## Cs2NaNdCl6 (fit 15-70 K)
Experimental results
Curie-Weiss temperature: -10.4 K

## YbNiGa (uncertainty 10 K)
Experimental results
Curie-Weiss temperature: 0 K

## CuSO4
Experimental results
Curie-Weiss temperature: -79 K

## CoCl2 (CdCl2 type)
Experimental results
Curie-Weiss temperature: 38.1 K